Reported measurements

| compound | refractive index, measured |
|---|---|
| NH4H2PO4 (at 500 nm, along c) | 1.483 |
| Fe2O3 (R-3c, at 589 nm, hematite, in the basal plane) | 3.185 |
| MgB3O3(OH)5(H2O)5 (P-1, at 589 nm, kurnakovite, middle principal value) | 1.51 |
| CaSO4 (at 589 nm, anhydrite, birefringent, single value) | 1.57 |
| LiNbO3 (at 589.3 nm, 5 mol% MgO-doped, congruent melt, Li/Nb = 0.946, in the basal plane) | 2.2945 |
| NH4Na(SO4)(H2O)2 (P212121, at 589 nm, lecontite, greatest principal value) | 1.453 |
| SiO2 (amorphous, at 4000 nm, fused silica, 298 K) | 1.389 |
| Nd2O3 (at 589 nm, 7-coordinated Nd, mean over crystal directions if anisotropic) | 2.1 |
| Al3(UO2)(PO4)3(OH)2(H2O)13 (P21/c, at 589 nm, moreauite, middle principal value) | 1.552 |
| MgSO4(H2O)7 (at 589 nm, epsomite, middle principal value) | 1.455 |
| BaTiO3 (tetragonal, mean index) | 2.3 |
| LiNbO3 (at 1000 nm, rhombohedral, in the basal plane, 298 K) | 2.237 |
| Cs2Ni(SO4)2(H2O)6 (at 671 nm, greatest principal value) | 1.5133 |
| In (at 800 nm) | 1.5 |
| CsI (at 550 nm, Tl-doped scintillator, at peak emission) | 1.8 |
| Al2Si2O5(OH)4 (powder, kaolin, filler-grade mineral, direction-averaged) | 1.56 |